| composition | unit cell, experimental |
|---|---|
| Cu2HgSnTe4 (tetragonal) | a = 6.194 Å |
| Np (β, high-temperature phase) | a = 4.896 Å, c = 3.387 Å |
| AgIO4 (tetragonal) | a = 5.381 Å, c = 12.044 Å |
| Mg1.8Fe0.4Sn0.8O4 (Fd-3m, spinel, slowly cooled) | a = 8.581 Å |
| KAlSi3O8 (powder, microcline, potassium-exchanged, after hydrothermal oxygen exchange) | a = 8.588 Å, b = 12.958 Å, c = 7.217 Å |
| Cr3Ga (Pm-3n, Cr3Si type) | a = 4.645 Å |
| ZrCr2 (Fd-3m, C15, baked) | a = 7.198 Å |
| CeO2 (cubic) | a = 5.42 Å |
| Ti (Im-3m, β (bcc), phase stable above 882 °C) | a = 3.32 Å |
| NH4IO4 (I41/a, scheelite) | a = 5.94 Å, c = 12.79 Å |
| Na2CeO3 (β, hexagonal cell) | a = 3.448 Å, c = 16.49 Å |
| N2 (hexagonal, 39 K) | a = 4.04 Å, c = 6.6 Å |
| RhPS (pyrite-type derivative, 298 K) | a = 5.64 Å |
| NaAlSi3O8 (low albite, 298 K) | a = 8.138 Å, b = 12.785 Å, c = 7.158 Å |
| Gd3TaO7 (pyrochlore-type cell, probably defect fluorite structure) | a = 10.64 Å |
| ZrO2 (monoclinic, 298 K) | a = 5.151 Å, b = 5.203 Å, c = 5.315 Å |